Values from experiment

Kr (solid, from measurements near half the Debye temperature) | experimental | Debye temperature 60 K
Pt (average value) | experimental | Debye temperature 225 K
Ho (calorimetric, 293 K) | experimental | Debye temperature 150 K
EuO (Fm-3m) | experimental | Debye temperature 353 K
Ag (fitted to heat capacity curve, calorimetric) | experimental | Debye temperature 215 K
Ce (α, calorimetric, 0 K) | experimental | Debye temperature 179 K
W (bcc) | experimental | Debye temperature 380 K
KCl (from high-temperature sound velocities, elastic, 850 K) | experimental | Debye temperature 192 K
GaN | experimental | Debye temperature 655 K
Re (calorimetric) | experimental | Debye temperature 300 K
Fe0.9902Mo0.0098 (minor C, Si, Mn, 0.27% Ni impurities, elastic, 298 K) | experimental | Debye temperature 467 K
K (from data near half the Debye temperature, calorimetric) | experimental | Debye temperature 100 K